## Fe2O3 (trigonal, 298 K)
Measured results
density: 5.25 g/cm³

## MgSiO3 (corundum- or ilmenite-type, high-pressure polymorph synthesised near 500 kbar)
Measured results
density: 3.81 g/cm³

## BN (α, hexagonal (graphite-like))
Measured results
density: 2.29 g/cm³

## CuAl6(PO4)4(OH)8(H2O)4 (turquoise, triclinic, calculated from X-ray cell)
Measured results
density: 2.9 g/cm³

## Np (orthorhombic)
Measured results
density: 20.3 g/cm³

## SiO2 (high cristobalite (cubic))
Measured results
density: 2.21 g/cm³

## BaBe2Si2O7 (barylite)
Measured results
density: 4 g/cm³

## Zn(UO2)2(AsO4)2(H2O)10 (P42/n, meta-lodevite, from X-ray cell)
Measured results
density: 4.01 g/cm³

## HgTe
Measured results
density: 8.1 g/cm³

## MgO (Fm-3m, periclase, true density, fully sintered)
Measured results
density: 3.61 g/cm³

## Ba(Ca0.5Re0.5)O3 (perovskite-type)
Measured results
density: 6.794 g/cm³

## Ca2Y2(CO3)4(OH)2(H2O)3 (P41212, kamphaugite-(Y))
Measured results
density: 3.19 g/cm³